Experimental results

In (99.993%, 20 K) was studied experimentally, and its thermal conductivity equals 180 W/(m K).
As measured, Ir (near room temperature) is found to have a thermal conductivity of 147 W/(m K).
GaAs (300 K) was studied experimentally, and its thermal conductivity equals 55 W/(m K).
As measured, SnTe (lattice part, approximate, p-type from Sn vacancies, 298 K) is found to have a thermal conductivity of 3 W/(m K).
Re (973 K) was studied experimentally, and its thermal conductivity equals 44 W/(m K).
As measured, Ni (573 K) is found to have a thermal conductivity of 63.6 W/(m K).
Y4Al2O9 (ceramic, monoclinic, 1273 K) was studied experimentally, and its thermal conductivity equals 1.81 W/(m K).
TiC (ceramic, approximate, dense, depends on metal/carbon ratio, 1773 K) was studied experimentally, and its thermal conductivity equals 45 W/(m K).
Al2O3 (ceramic, sintered alumina, density 3.93 g/cm3) was studied experimentally, and its thermal conductivity equals 25.5 W/(m K).
BaGa4Se7 (monoclinic, along a, 298 K) was studied experimentally, and its thermal conductivity equals 0.74 W/(m K).
As measured, ZrSiO4 (zircon, 773 K) is found to have a thermal conductivity of 4.3 W/(m K).
As measured, PtSi (300 K) is found to have a thermal conductivity of 26 W/(m K).
As measured, Ca3Al2(SiO4)3 (grossularite) is found to have a thermal conductivity of 5.644 W/(m K).
As measured, CaMgSi2O6 (polycrystal, diopside, natural aggregate, density 3.24 g/cm3, 293 K) is found to have a thermal conductivity of 4.27 W/(m K).
As measured, BeO (ceramic, substrate ceramic, density 2.85 g/cm3, 293 K) is found to have a thermal conductivity of 260 W/(m K).
As measured, Cu is found to have a thermal conductivity of 395.4 W/(m K).